composition & method & transition pressure [kbar] \\
\hline
KCl (Fm-3m, NaCl type, to CsCl structure) & experiment & 19 \\
MgGeO3 (pyroxene, to ilmenite structure, approximate, 973 K) & experiment & 25 \\
Hg0.85Cd0.15Te (F-43m, zincblende, structural transition from zincblende, approximate) & experiment & 16 \\
ZnS (P63mc, wurtzite, to NaCl structure) & experiment & 117 \\